| compound | bond length [Å], lab-measured |
|---|---|
| S (Fddd, α-S8 (orthorhombic), mean in S8 ring, for S-S, 298 K) | 2.046 |
| Te2O4(HNO3) (shortest equatorial bond, for Te-O) | 1.88 |